compound	formation enthalpy (experimental) [kJ/mol]
TlCl3(H2O)4 (298 K)	-1538
Ca9.84(PO4)5.49(CO3)0.51F2.20 (apatite, 298.15 K)	-13390
HfO2 (293 K)	-1140
LiBH4	-194
Cd3As2 (tetragonal)	-42
Ni2SiO4 (298 K)	-1397
ThCl4(H2O)8 (298 K)	-3673
P2S5	-186
LiCl (298 K)	-409.9
Fe(OH)2 (precipitated, 298.15 K)	-569
K3Al5(PO4)8H6(H2O)18 (potassium taranakite, 298 K)	-18908
P (white, relative to red phosphorus, 298 K)	17
SrUO4 (β, 298 K)	-1988.4
Al2SiO5 (Pnma, sillimanite, 298 K)	-2587.8
PbS (galena, 298 K)	-100
SeO2	-226
RuS2 (cubic, 298 K)	-226
S4N4H4 (298 K)	318
CdSe (α, third law evaluation, 298.15 K)	-142.3
Y2S3 (298 K)	-1180
Ta2O5 (β)	-2047.3
Ag2FeSnSe4 (298 K)	-251.8
Nb2O5	-1896.5
K2PdCl4 (298 K)	-1095
MnO2 (P42/mnm, pyrolusite, 298.15 K)	-520.7
La9.33(SiO4)6O2 (oxyapatite, 298 K)	-14560
CrF2 (monoclinic)	-754
MnSi (cubic, 298 K)	-65.3
Fe2SiO4 (fayalite, 298 K)	-1477.7
Mg(OH)2 (P-3m1, brucite, assessed for consistency with phase equilibria, 298 K)	-925.9
TiAl3 (from fcc Al and alpha-Ti)	-149.6
Ca3V2O8 (298 K)	-3782.5